Measured properties

[experimental] BaAl3(AsO4)(SO4)(OH)6 (R-3m, at 589 nm, weilerite, in the basal plane): refractive index = 1.688
[experimental] KAl2(AlSi3O10)(OH)2 (C2/c, at 589 nm, muscovite, least principal value): refractive index = 1.565
[experimental] BaSi2O5 (Pnma, at 589 nm, sanbornite, least principal value): refractive index = 1.598
[experimental] Na2HPO4(H2O)7 (at 671 nm, monoclinic, middle principal value): refractive index = 1.4395